Measured properties

formula, source, unit cell
Na2CrO4 (orthorhombic), measured, "a = 7.15 Å, b = 9.26 Å, c = 5.86 Å"